Experimental results

- Si (p-type Si, not corrected for image force, with Er): Schottky barrier for holes (experimental) 0.68 eV
- SiC (6H, alloyed Al(70%)/Ti contact, p-type ion-implanted, thermionic field emission analysis): Schottky barrier for holes (experimental) 0.53 eV
- CuInSe2 (I-42d, chalcopyrite, effective barrier height, with Au): Schottky barrier for holes (experimental) 0.6 eV
- MoSe2 (8 nm thick flake, with Ni): Schottky barrier for holes (experimental) 0.76 eV